| compound | thermal conductivity [W/(cm K)], experimental |
|---|---|
| UO2 (Fm-3m, ceramic, fluorite, 373 K) | 0.09 |
| U3Si (bct, up to 1170 K) | 0.2 |
| Si (diamond) | 1.5 |
| Cu (commercial purity, typical value, 298 K) | 3.9 |
| MgO (approximate temperature, 1500 K) | 0.07 |
| Al2O3 (ceramic, 99.7 HF grade) | 0.35 |
| TiSi (polycrystal, 1773 K) | 0.17 |
| CdTe (120 K) | 0.24 |